The band gap of Os2Zr is 0 eV, as it is metallic. Ti0.25Zr0.75 has no band gap: it is a metal. ZrTe3 has no band gap: it is a metal. ZrCo2Zn20 is a metal ($E_g$ = 0 eV).